{"formula": "Ca(VO3)2(H2O)4 (P-1, at 589 nm, rossite, middle principal value)", "source": "experimental", "refractive index": 1.783}
{"formula": "Si (at 6000 nm, intrinsic, pure)", "source": "experimental", "refractive index": 3.42}
{"formula": "Ca4Al6O12(SO4) (at 589 nm, sodalite-like)", "source": "experimental", "refractive index": 1.566}
{"formula": "BaMgF4 (at 1060 nm, middle principal value)", "source": "experimental", "refractive index": 1.458}
{"formula": "K2(UO2)2(VO4)2(H2O)3 (at 589 nm, carnotite)", "source": "experimental", "refractive index": 1.9}
{"formula": "CuI (at 1064 nm)", "source": "experimental", "refractive index": 2.245}
{"formula": "TlMnCl3 (Pm-3m, at 577 nm, G0, cubic perovskite, 337 K)", "source": "experimental", "refractive index": 1.9459}
{"formula": "K2Al12O19 (at 589 nm, along c)", "source": "experimental", "refractive index": 1.64}
{"formula": "LiF", "source": "experimental", "refractive index": 1.395}
{"formula": "SiO2 (amorphous, at 1-1.5 um wavelength)", "source": "experimental", "refractive index": 1.5}
{"formula": "CuInS2 (at 1600 nm, in the basal plane, 298 K)", "source": "experimental", "refractive index": 2.6195}
{"formula": "Nd0.05Gd0.95Al3(BO3)4 (at 632.8 nm, along c)", "source": "experimental", "refractive index": 1.6991}